Laboratory data

formula, source, defect level below the conduction band [eV]
"C (Fd-3m, diamond, donor, single substitutional N, approximate, for N)", lab-measured, 1.7
"GaP (deep donor, P site, for O)", lab-measured, 0.896
"Si (acceptor, (-/0), for interstitial C)", lab-measured, 0.1
"Si (acceptor, for iron-boron pair)", lab-measured, 0.27
"CdTe (donor, for excess Cd)", lab-measured, 0.02
"KCl (thermal ionization energy, for F center)", lab-measured, 2.05
"Si (donor, substitutional, doped from melt, for P)", lab-measured, 0.044
"Si (level E146, fast-diffusing, for Hf)", lab-measured, 0.29
"Ge (donor, substitutional, ionisation energy, for P)", lab-measured, 0.0125
"SiC (P63mc, 6H, acceptor, second of two levels listed, for V)", lab-measured, 0.72
"Si (acceptor (tentative), for cobalt-hydrogen complex CoHx)", lab-measured, 0.26
"Ge (edge of dislocation conduction band, deformed n-type crystal, for dislocation, 77 K)", lab-measured, 0.12